formula & method & resistivity [μΩ cm] \\
\hline
Bi (polycrystal, 298 K) & experiment & 148 \\
Al65Cu21Ru14 (icosahedral quasicrystal, 300 K) & experiment & 5983 \\
Co (293 K) & experiment & 5.71 \\
Cu (drawn) & experiment & 1.77 \\
Bi (R-3m, A7, 273 K) & experiment & 106.8 \\
Mo0.946Re0.054 (293 K) & experiment & 8.7 \\
Mg (ideal part, residual resistivity excluded; mean over directions, 273 K) & experiment & 3.94 \\
Ga (along b, 293 K) & experiment & 8.2 \\
Nb0.5Ti0.5 (polycrystal, wire, 293 K) & experiment & 75 \\
Au0.028Pd0.972 (400 K) & experiment & 16.07 \\
Li (291 K) & experiment & 9.1 \\
Al (hard-drawn, 293 K) & experiment & 2.86 \\
NiSi2 (film, thin film, annealed at 900 °C) & experiment & 50 \\
Fe0.78Al0.22 & experiment & 100 \\
Bi (zero magnetic field, in the basal plane) & experiment & 105 \\
Ti (298 K) & experiment & 48 \\